Task: give the experimental result for Mo5Si3 (I4/mcm, W5Si3 type).
Answer: unit cell a = 9.648 Å, c = 4.913 Å

Q: What unit cell has been measured for Mg1.0933Fe1.86V0.0467O4 (Fd-3m, ceramic, spinel, quenched from 900 C)?
A: a = 8.378 Å.